Experiments find that Ti (293 K) has a Young's modulus of 111 GPa.
Experiments find that C (polycrystal, graphite, HOPG, along c) has a Young's modulus of 30 GPa.
Experiment gives SiC (ceramic, hot-pressed with about 2% alumina) a Young's modulus of 446 GPa.
Experiment gives AlB12 (orthorhombic/tetragonal) a Young's modulus of 430 GPa.
Experiment gives Au (film, electrodeposit from cyanide bath, about 300 nm grains, fine pores, 298 K) a Young's modulus of 73 GPa.
Experiment gives Ir (hard drawn) a Young's modulus of 517.11 GPa.
Experiment gives NaCl (Fm-3m, polycrystal, halite, average modulus, 298 K) a Young's modulus of 34 GPa.
Experiments find that Al2O3 (sapphire) has a Young's modulus of 470 GPa.
Experiment gives SiC (film, approximate value, membrane material) a Young's modulus of 450 GPa.
Experiment gives SiC (1273 K) a Young's modulus of 362.85 GPa.
Experiments find that ZrO2 (ceramic, biomedical ceramic) has a Young's modulus of 170 GPa.
Experiments find that Ti (P63/mmc, polycrystal, α (hcp), commercially pure grade 2, about 99.2% Ti) has a Young's modulus of 105 GPa.